Measured properties

Researchers measured LaMnO3 (film, 77 K) and found that its magnetic order is antiferromagnetic.
Researchers measured Ca2MnO4 (K2NiF4 type) and found that its magnetic order is antiferromagnetic.
Researchers measured MnV2O4 (I41/a, spinel, tetragonal, noncollinear ground state) and found that its magnetic order is ferrimagnetic.
Researchers measured SmOFeAs and found that its magnetic order is antiferromagnetic.